Reported measurements

As measured, HfMgMo3O12 (orthorhombic) is found to have a linear thermal expansion coefficient of 1.02 10⁻⁶/K.
InBi (P4/nmm, B10 tetragonal, in the basal plane, 293 K) was studied experimentally, and its linear thermal expansion coefficient equals 61 10⁻⁶/K.
SiC was studied experimentally, and its linear thermal expansion coefficient equals 5.4 10⁻⁶/K.
NbC was studied experimentally, and its linear thermal expansion coefficient equals 7 10⁻⁶/K.